Na2S2O3(H2O)5 (at 589 nm, monoclinic, anisotropic crystal) | measured | refractive index 1.5
NaMg(SO4)(OH)(H2O)2 (at 589 nm, uklonskovite, greatest principal value) | measured | refractive index 1.5
MgSO4(H2O)7 (P212121, at 589 nm, epsomite, least principal value) | measured | refractive index 1.4
NH4Ho(SO4)2(H2O)4 (n_y of biaxial crystal) | measured | refractive index 1.6